Laboratory data

Q: What refractive index has been measured for ZnTe (at 1000 nm, cubic)?
A: 2.79.

Task: give the experimental result for LiGd(MoO4)2 (I41/a, scheelite, approximate, both polarisations).
Answer: refractive index 1.95

Q: What refractive index has been measured for MgZr(PO4)2(H2O)4 (at 589 nm, least principal value)?
A: 1.597.

Task: give the experimental result for Ba2NaNb5O15 (at 457.9 nm, orthorhombic, least principal value, 298 K).
Answer: refractive index 2.2931

Task: give the experimental result for In2O3 (film, sol-gel dip coating, visible).
Answer: refractive index 1.95

Q: What refractive index has been measured for KNbO3 (at 532.1 nm, greatest principal value)?
A: 2.3807.

Q: What refractive index has been measured for CaB2Si2O8 (at 589 nm, danburite)?
A: 1.633.

Task: give the experimental result for SiO2 (amorphous, at 230.21 nm, fused silica, 1101 K).
Answer: refractive index 1.5358

Q: What refractive index has been measured for Zn(BO2)2 (at 589 nm, least principal value)?
A: 1.643.

Q: What refractive index has been measured for CdTe (at 10600 nm, cubic)?
A: 2.67.

Task: give the experimental result for K6BAl4Si6O20(OH)4Cl (P-421c, at 589 nm, kalborsite, along c).
Answer: refractive index 1.525

Q: What refractive index has been measured for TiO2 (P42/mnm, at 1000 nm, rutile, in the basal plane)?
A: 2.5.

Q: What refractive index has been measured for Li2Si2O5 (Cc, at 589 nm, greatest principal value)?
A: 1.558.

Q: What refractive index has been measured for Fe3O4 (at 589 nm, cubic)?
A: 2.42.

Q: What refractive index has been measured for Zn2SiO4 (at 589 nm, willemite, natural crystal, 1.33% impurities, in the basal plane)?
A: 1.691.

Q: What refractive index has been measured for Al2Si4O10(OH)2 (at 589 nm, pyrophyllite, average of narrow range, middle principal value)?
A: 1.587.

Task: give the experimental result for Be3SiO4(OH)2(H2O) (at 589 nm, beryllite, middle principal value).
Answer: refractive index 1.553

Q: What refractive index has been measured for TiO2 (P42/mnm, film, rutile, predominantly rutile, reactively evaporated from TiO at 450 C)?
A: 2.63.

Task: give the experimental result for C0.87H0.13 (amorphous, film, at 2000 nm, a-C:H, 79% sp3).
Answer: refractive index 2.04

Q: What refractive index has been measured for CaCO3 (calcite, visible light, exact wavelength uncertain, in the basal plane)?
A: 1.658.

Task: give the experimental result for NH4Ce(SO4)2 (at 589 nm, prepared at 150 C in concentrated H2SO4, greatest principal value).
Answer: refractive index 1.639

Q: What refractive index has been measured for BaTiO3 (at 546 nm, tetragonal (4mm), along c)?
A: 2.365.

Q: What refractive index has been measured for Mn3AsO4(OH)4 (Pnma, at 589 nm, flinkite, least principal value)?
A: 1.783.

Task: give the experimental result for Mg(OH)2 (at 589 nm, in the basal plane).
Answer: refractive index 1.559